Measured properties

When Ge (Γ1 below valence band top) is measured, the valence band width is 12.8 eV.
Researchers measured Ge and found that its valence band width is 12.8 eV.
Researchers measured Si (Fd-3m, diamond structure) and found that its valence band width is 12.5 eV.
Researchers measured Ni (3d band only) and found that its valence band width is 3.3 eV.
When Si (valence band bottom relative to top) is measured, the valence band width is 12.5 eV.